- RbInSnSe4 (cubic): band gap (lab-measured) 2.1 eV
- CdS (direct; zincblende and wurtzite not distinguished, 300 K): band gap (lab-measured) 2.4 eV
- Ag2S (α, monoclinic, approximate value, 298 K): band gap (lab-measured) 1.0 eV
- Pb3Nb2O8: band gap (lab-measured) 2.72 eV
- SnSe2 (n-type): band gap (lab-measured) 1.03 eV
- Pb0.983Eu0.017Te (interband magnetoabsorption, 1.8 K): band gap (lab-measured) 0.27 eV
- SnO: band gap (lab-measured) 0.7 eV
- CuGe2P3 (E1, 298 K): band gap (lab-measured) 0.9 eV
- ZnGeP2: band gap (lab-measured) 2.2 eV
- Rb2HgP2Se6 (monoclinic): band gap (lab-measured) 2.32 eV
- AgBr (Fm-3m, rock-salt, indirect): band gap (lab-measured) 2.65 eV
- SnTe (direct, band order inverted at L, 4.2 K): band gap (lab-measured) 0.3 eV
- CsZnYbS3 ((010) face): band gap (lab-measured) 2.61 eV
- Ga0.40In0.60As0.85P0.15 (F-43m, zinc blende, direct, lattice-matched to InP): band gap (lab-measured) 0.8 eV
- Bi2S3 (orthorhombic, direct): band gap (lab-measured) 1.38 eV
- SiC (P63mc, 2H, 2 to 8 K): band gap (lab-measured) 3.3 eV
- ZnTe (electrodeposited): band gap (lab-measured) 2.1 eV
- FeSi (P213, B20, at low temperature, approximate): band gap (lab-measured) 0.05 eV
- SrZnSnSe4 (orthorhombic): band gap (lab-measured) 2.14 eV
- CuGa0.75In0.25Se2 (I-42d, chalcopyrite): band gap (lab-measured) 1.46 eV
- HfSiO4 (film, ALD film from alternating HfO2 and SiO2 layers, approximate): band gap (lab-measured) 7.0 eV
- ReSi2: band gap (lab-measured) 0.12 eV
- CuAlSe2 (direct, A transition, absorption, 78 K): band gap (lab-measured) 2.72 eV
- AlSb (F-43m, zincblende, indirect, 300 K): band gap (lab-measured) 1.62 eV
- In0.49Ga0.51P (lattice matched to GaAs): band gap (lab-measured) 1.85 eV
- PbSe (Fm-3m, rocksalt, direct, at L point, 300 K): band gap (lab-measured) 0.28 eV
- CdTe (direct, 300 K): band gap (lab-measured) 1.43 eV
- AlN (strain-free, from free exciton energies, 298 K): band gap (lab-measured) 6.01 eV
- TiO2 (I41/amd, anatase, indirect, 298 K): band gap (lab-measured) 3.2 eV
- Nb2O5 (film): band gap (lab-measured) 3.5 eV
- PbTe (probably low temperature, magneto-optical): band gap (lab-measured) 0.19 eV
- Si0.9Ge0.1 (film, strained epitaxial layer on Si): band gap (lab-measured) 1.05 eV